formula	zone-centre LO phonon (experimental) [cm⁻¹]
InN (P63mc, film, wurtzite, A1, 298 K)	570